Measured properties

Ce0.8Sm0.2O1.9 | measured | linear thermal expansion coefficient 12 10⁻⁶/K
SiO2 (low quartz, in the basal plane) | measured | linear thermal expansion coefficient 14 10⁻⁶/K
W (273 to 673 K) | measured | linear thermal expansion coefficient 4.8 10⁻⁶/K
La0.8Sr0.2Ga0.8Mg0.2O3 (ceramic, in air) | measured | linear thermal expansion coefficient 11.5 10⁻⁶/K
Cu (electrical copper, 293 to 373 K) | measured | linear thermal expansion coefficient 16.6 10⁻⁶/K
LiGaO2 (orthorhombic, along [-120]) | measured | linear thermal expansion coefficient 3.8 10⁻⁶/K
Ti2AlC (211 MAX phase, along a) | measured | linear thermal expansion coefficient 8.6 10⁻⁶/K
Na3Zr2Si2PO12 (ceramic, NaSICON, 298 to 973 K) | measured | linear thermal expansion coefficient 5.72 10⁻⁶/K
ZrP2O7 (ceramic, 298 to 563 K) | measured | linear thermal expansion coefficient 15.01 10⁻⁶/K
BaB2O4 (β, along c) | measured | linear thermal expansion coefficient 45 10⁻⁶/K
Zr (compact ductile metal, 293 K) | measured | linear thermal expansion coefficient 6.3 10⁻⁶/K
Ag3SbS3 (pyrargyrite, along c, 313 K) | measured | linear thermal expansion coefficient 0.91 10⁻⁶/K
VC (300 K) | measured | linear thermal expansion coefficient 6.6 10⁻⁶/K
SiO2 (quartz, along c, 293 K) | measured | linear thermal expansion coefficient 6.8 10⁻⁶/K
Al2O3 (film, flame-sprayed coating, 98% Al2O3, 8-9.5% porosity, 293 to 1273 K) | measured | linear thermal expansion coefficient 7.4 10⁻⁶/K
Co (hexagonal, 298 K) | measured | linear thermal expansion coefficient 13 10⁻⁶/K